Laboratory data

[lab-measured] TlCl: pressure derivative of the bulk modulus = 5.3